composition & method & unit cell \\
\hline
GdScO3 (orthorhombic) & experiment & a = 5.488 Å, b = 5.746 Å, c = 7.934 Å \\
SrFe12O19 (powder, M-type hexaferrite, sol-gel combustion powder, crystallite size about 98 nm) & experiment & a = 5.918 Å \\